Laboratory data

In the laboratory, InP (density-of-states, approximate) shows an electron mass of 0.078 m_e.
In the laboratory, Ge (L valley, in units of free electron mass, transverse) shows an electron mass of 0.0819 m_e.
In the laboratory, InAs (density-of-states, approximate) shows an electron mass of 0.023 m_e.
In the laboratory, PbSe (band curvature mass, single valley, longitudinal, 298 K) shows an electron mass of 0.085 m_e.
In the laboratory, PbTe (band curvature mass, longitudinal, 298 K) shows an electron mass of 0.21 m_e.
According to lab measurements, InAs (3e+16 carriers per cm³, n-type) has an electron mass of 0.025 m_e.
According to lab measurements, Ge has an electron mass of 0.2 m_e.
In the laboratory, SnO2 (film, n-type, degenerate, 290 K) shows an electron mass of 0.35 m_e.
According to lab measurements, Ge (3.7e+18 carriers per cm³, conductivity (optical) mass from free-carrier susceptibility, heavily doped n-type) has an electron mass of 0.14 m_e.
According to lab measurements, In2O3 (density-of-states) has an electron mass of 0.3 m_e.
In the laboratory, PbS (low temperature, transverse) shows an electron mass of 0.08 m_e.
In the laboratory, AlAs (density-of-states, approximate) shows an electron mass of 0.35 m_e.
According to lab measurements, CdS (weighted average over directions) has an electron mass of 0.21 m_e.
In the laboratory, Pb0.995Sn0.005Te0.847Se0.15I0.003 (Fm-3m, 2.1e+19 carriers per cm³, rock-salt, density-of-states, n-type, iodine-doped, 298 K) shows an electron mass of 0.35 m_e.
In the laboratory, GaN (approximate value) shows an electron mass of 0.25 m_e.
According to lab measurements, Si (conductivity, from measured longitudinal and transverse masses) has an electron mass of 0.26 m_e.
In the laboratory, AlSb (F-43m, zincblende, density-of-states, 77 K) shows an electron mass of 0.7 m_e.
According to lab measurements, Si (band curvature mass of one valley, longitudinal, 298 K) has an electron mass of 0.9 m_e.
According to lab measurements, CdIn2S4 (density-of-states) has an electron mass of 0.3 m_e.
According to lab measurements, GaAs (effective mass, 300 K) has an electron mass of 0.07 m_e.
In the laboratory, Si (Fd-3m, diamond, longitudinal) shows an electron mass of 0.9163 m_e.
According to lab measurements, PbSe (Fm-3m, rock salt, longitudinal, 77 K) has an electron mass of 0.08 m_e.
According to lab measurements, PbS (3e+18 carriers per cm³, n-type, cyclotron mass from temperature dependence of oscillation amplitude, low temperature) has an electron mass of 0.14 m_e.
According to lab measurements, InAs0.55Sb0.45 (film, 4e+18 carriers per cm³, heavily doped, vapor deposited, 300 K) has an electron mass of 0.038 m_e.
In the laboratory, GaSb shows an electron mass of 0.043 m_e.
In the laboratory, GaAs (F-43m, zincblende, Gamma valley, low temperature) shows an electron mass of 0.0675 m_e.
In the laboratory, GaAs (zincblende) shows an electron mass of 0.068 m_e.
According to lab measurements, HgS (F-43m, β) has an electron mass of 0.028 m_e.
According to lab measurements, AgBr (polaron mass) has an electron mass of 0.29 m_e.
In the laboratory, ZnSe (F-43m, sphalerite) shows an electron mass of 0.16 m_e.
According to lab measurements, SiC (P63mc, 6H, density-of-states, all 6 valleys combined) has an electron mass of 2.34 m_e.
According to lab measurements, InSb (cubic, Gamma valley, low temperature) has an electron mass of 0.0135 m_e.